Values from experiment

When SmFe10SiC0.5 (I41/amd, powder, BaCd11 type, 4.2 K) is measured, the saturation moment per atom is 1.18 μB.

When Gd (ground state, quoted as spin moment) is measured, the saturation moment per atom is 7.63 μB.

Researchers measured Ce0.97Co0.03O2 (film, dilute magnetic oxide film, printed per 3d dopant ion) and found that its saturation moment per atom is 0.058 μB.

When YCo5 (P6/mmm, CaCu5 type, sum of Co site moments) is measured, the saturation moment per atom is 1.45 μB.

When Ba3Mg2Fe24O41 (P63/mmc, Z-type hexaferrite, 0 K) is measured, the saturation moment per atom is 0.343 μB.

Researchers measured Ba2Ni2Fe12O22 (R-3m, Y-type hexaferrite, 0 K) and found that its saturation moment per atom is 0.166 μB.

When NiFe2O4 (Fd-3m, spinel) is measured, the saturation moment per atom is 0.317 μB.

When UGa2 (P6/mmm, AlB2 type) is measured, the saturation moment per atom is 0.903 μB.